compound	superconducting temperature (experimental) [K]
Ti0.5Nb0.4V0.1	8.8
HgBa2CuO4 (Hg-1201, onset, unspecified excess oxygen)	94
V3Si0.72Ga0.28 (Pm-3n, Cr3Si type)	10.5
TlBa2Ca2Cu3O8.5 (nominal composition)	110
Hg (solid, separated isotopes, mean mass number 200.7)	4.174
Ti0.10Nb0.90	9.61
Ru	0.5
CuV2S4 (Fd-3m, spinel)	4.5